Laboratory data

Task: give the experimental result for SbBr3 (at 375 MHz, 293 K).
Answer: static permittivity 5.05

Task: give the experimental result for NaCl (halite, at MHz frequencies).
Answer: static permittivity 5.9

Task: give the experimental result for Ca0.7La0.3Ti0.7Al0.3O3 (ceramic, orthorhombic, microwave frequency).
Answer: static permittivity 46

Q: What static permittivity has been measured for BaTiO3 (at 1 kHz, 298 K)?
A: 1070.

Task: give the experimental result for BaTiO3 (clamped, at 250 MHz, along c, 298 K).
Answer: static permittivity 80

Q: What static permittivity has been measured for HfO2 (film, sputtered)?
A: 24.1.

Task: give the experimental result for LiNbO3 (at 1 MHz, in the basal plane).
Answer: static permittivity 75

Q: What static permittivity has been measured for GdScO3 (orthorhombic, along a)?
A: 19.

Q: What static permittivity has been measured for BaTiO3 (ceramic, poled, eps33, typical value)?
A: 1700.

Task: give the experimental result for AlN (P63mc, wurtzite, along c).
Answer: static permittivity 9.32

Task: give the experimental result for PbZrO3 (ceramic, 323 K).
Answer: static permittivity 130

Task: give the experimental result for Co2O3.
Answer: static permittivity 9.59